Measured properties

As measured, TiFe2 (P63/mmc, MgZn2 type, for Fe-Fe) is found to have a bond length of 2.33 Å.
Mg28Ge10O48 (Pbam, Mg(1)-O(4), for Mg-O) was studied experimentally, and its bond length equals 2.001 Å.
K2Cu(SeO4)2(H2O)6 (P21/c, Tutton's salt, shortest of three distances, for Cu-O) was studied experimentally, and its bond length equals 1.94 Å.
LaFe4Sb12 (filled skutterudite, for La-Sb) was studied experimentally, and its bond length equals 3.41 Å.
As measured, Sr2Fe0.97V0.03MoO6 (I4/m, powder, double perovskite, shortest Sr-O(2), 4 bonds, for Sr-O, 300 K) is found to have a bond length of 2.694 Å.
As measured, PbO (β, yellow, orthorhombic, two shortest bonds, within chain, for Pb-O) is found to have a bond length of 2.21 Å.
KO3 (for O-O) was studied experimentally, and its bond length equals 1.346 Å.
As measured, C (Fd-3m, diamond, for C-C) is found to have a bond length of 1.545 Å.
CrFe2O4 (Fd-3m, spinel, tetrahedral A site, mixed cation occupancy, for (Cr,Fe)-O) was studied experimentally, and its bond length equals 1.938 Å.
H2O (ice Ic (cubic), for O-O, 143 K) was studied experimentally, and its bond length equals 2.75 Å.
As measured, RbH3(SeO3)2 (P212121, I, Se(2)-O(2) bond, for Se-O, 298 K) is found to have a bond length of 1.655 Å.
Ag (fcc, for Ag-Ag) was studied experimentally, and its bond length equals 2.889 Å.
GdCo5 (for Co-Co) was studied experimentally, and its bond length equals 2.45 Å.
As measured, GeI2 (for Ge-I) is found to have a bond length of 2.99 Å.
Ga4GeO8 (C2/m, α, shortest in GaO6 octahedron, for Ga-O) was studied experimentally, and its bond length equals 1.896 Å.
As measured, ZrN (Fm-3m, NaCl type (B1), for Zr-N) is found to have a bond length of 2.289 Å.